Q: What effective paramagnetic moment has been measured for Co2GeO4 (Fd-3m, spinel, for Co)?
A: 4.7 μB.

Q: What effective paramagnetic moment has been measured for EuNiSi3 (I4/mmm, polycrystal, ThCr2Si2 type, for Eu)?
A: 7.5 μB.

Task: give the experimental result for Rb2VF6 (for V).
Answer: effective paramagnetic moment 1.99 μB

Task: give the experimental result for NdIr4B4 (P42/n, NdCo4B4 type, for Nd).
Answer: effective paramagnetic moment 3.78 μB

Task: give the experimental result for Er0.8Pr0.2 (polycrystal, average per rare-earth atom).
Answer: effective paramagnetic moment 8.71 μB

Q: What effective paramagnetic moment has been measured for Yb2O3 (for Yb, 298 K)?
A: 4.5 μB.

Q: What effective paramagnetic moment has been measured for OsI3 (amorphous, at room temperature, not Curie-Weiss fit, for Os, 298 K)?
A: 1.8 μB.

Q: What effective paramagnetic moment has been measured for NpIr2 (Fd-3m, MgCu2 type, for Np)?
A: 3.1 μB.

Task: give the experimental result for Er3Al2 (for Er).
Answer: effective paramagnetic moment 9.6 μB

Task: give the experimental result for MnCl2 (for Mn, 2 to 20 K).
Answer: effective paramagnetic moment 5.79 μB

Q: What effective paramagnetic moment has been measured for CsCr0.98Al0.02F4 (P-62m, polycrystal, Curie-Weiss fit above 250 K, for Cr)?
A: 4.05 μB.

Task: give the experimental result for KMnF4 (for Mn).
Answer: effective paramagnetic moment 4.83 μB

Task: give the experimental result for K3VF6 (for V, 300 K).
Answer: effective paramagnetic moment 2.79 μB

Task: give the experimental result for Mn(IO3)2 (for Mn).
Answer: effective paramagnetic moment 5.82 μB

Q: What effective paramagnetic moment has been measured for V2O3 (from susceptibility above 500 K, for V)?
A: 2.63 μB.

Q: What effective paramagnetic moment has been measured for CeFe4Sb12 (filled skutterudite, Curie law fit below 15 K only, for Ce)?
A: 1.5 μB.

Q: What effective paramagnetic moment has been measured for CuO (monoclinic, for Cu)?
A: 1.9 μB.

Q: What effective paramagnetic moment has been measured for ErNiSi2 (Cmcm, CeNiSi2 type, for Er)?
A: 9.56 μB.

Task: give the experimental result for PuSb (NaCl type, for Pu).
Answer: effective paramagnetic moment 1 μB

Task: give the experimental result for RbMnCl3 (doped with <1% Sm3+, for Mn, 130 to 300 K).
Answer: effective paramagnetic moment 5.85 μB

Task: give the experimental result for HoB12 (polycrystal, Curie-Weiss fit, 90 to 1200 K, for Ho).
Answer: effective paramagnetic moment 10.52 μB

Q: What effective paramagnetic moment has been measured for BiMnO3 (perovskite, for Mn)?
A: 5 μB.

Task: give the experimental result for CrI2(H2O)6 (for Cr, 295 K).
Answer: effective paramagnetic moment 4.98 μB

Task: give the experimental result for CrI3 (P3112, for Cr).
Answer: effective paramagnetic moment 4.03 μB

Task: give the experimental result for PrNiSi2 (Cmcm, CeNiSi2 type, for Pr).
Answer: effective paramagnetic moment 3.54 μB

Task: give the experimental result for RhF4 (for Rh, 293 K).
Answer: effective paramagnetic moment 1.1 μB

Task: give the experimental result for K2PrO3 (for Pr).
Answer: effective paramagnetic moment 2.4 μB

Q: What effective paramagnetic moment has been measured for K3MoCl6 (approximate, common value for three compounds, for Mo)?
A: 3.7 μB.

Q: What effective paramagnetic moment has been measured for Ce0.4Nd0.6Al2 (average over both rare earths)?
A: 3.21 μB.

Task: give the experimental result for FeS (P63/mmc, NiAs type, paramagnetic state, Curie-Weiss, for Fe).
Answer: effective paramagnetic moment 5.2 μB

Q: What effective paramagnetic moment has been measured for ErAl2 (for Er)?
A: 9.6 μB.

Q: What effective paramagnetic moment has been measured for K3Cr2Cl9 (for Cr)?
A: 3.77 μB.